Reported measurements

composition & method & Curie-Weiss temperature [K] \\
\hline
Dy2Ti2O7 (Fd-3m, pyrochlore) & experiment & 1.2 \\
FeSO4 & experiment & -30.5 \\